Q: What resistivity has been measured for La (273 K)?
A: 66.7 μΩ cm.

Q: What resistivity has been measured for Al (conductivity, rounded to one figure)?
A: 2.5 μΩ cm.

Q: What resistivity has been measured for Zr (α, 293 K)?
A: 42.4 μΩ cm.

Task: give the experimental result for Re (hcp, 2573 K).
Answer: resistivity 109 μΩ cm

Q: What resistivity has been measured for Hg (rhombohedral, in the basal plane, 100 K)?
A: 8.6 μΩ cm.

Task: give the experimental result for CeB6 (ceramic, spark plasma sintered from ball-milled nanopowder, 298 K).
Answer: resistivity 36.34 μΩ cm

Q: What resistivity has been measured for Pt (300 K)?
A: 10.87 μΩ cm.

Task: give the experimental result for Cd (in the basal plane, 298 K).
Answer: resistivity 6.87 μΩ cm

Task: give the experimental result for Sc (printed as conductivity).
Answer: resistivity 61 μΩ cm

Task: give the experimental result for Al (pure, 373.15 K).
Answer: resistivity 3.86 μΩ cm

Task: give the experimental result for Al (99.5% purity, not hard-drawn).
Answer: resistivity 2.7 μΩ cm

Task: give the experimental result for K (electrical conductivity, 298 K).
Answer: resistivity 6.99 μΩ cm

Task: give the experimental result for Pb (ideally pure, 200 K).
Answer: resistivity 13.9 μΩ cm

Q: What resistivity has been measured for Mg0.991Al0.009 (alloy, composition converted from wt%, 100 K)?
A: 2.78 μΩ cm.

Task: give the experimental result for Al67.8Pd22.2Re10.0 (icosahedral quasicrystal, 298 K).
Answer: resistivity 5560 μΩ cm

Q: What resistivity has been measured for Cu (film, electrodeposited, hydrogen annealed, no graphene)?
A: 2.031 μΩ cm.

Q: What resistivity has been measured for V (bcc, recommended, pure, corrected for thermal expansion, 1000 K)?
A: 62.7 μΩ cm.

Q: What resistivity has been measured for Pu (monoclinic, 298 K)?
A: 150 μΩ cm.

Q: What resistivity has been measured for Cu (pure, annealed, 293 K)?
A: 1.692 μΩ cm.

Task: give the experimental result for Pt0.848Ir0.152 (nominal composition, converted from wt%).
Answer: resistivity 28.5 μΩ cm

Q: What resistivity has been measured for Pu (I4/mmm, delta prime, body-centered tetragonal, high-temperature phase, not at room temperature)?
A: 105 μΩ cm.

Task: give the experimental result for CoSi2 (Fm-3m, film, CaF2 type, approximate, epitaxial on Si, 298 K).
Answer: resistivity 15 μΩ cm

Task: give the experimental result for SN (conductivity along chain axis, before bromination, along b, 298 K).
Answer: resistivity 625 μΩ cm

Q: What resistivity has been measured for Mo (bulk metal, 293 K)?
A: 5.7 μΩ cm.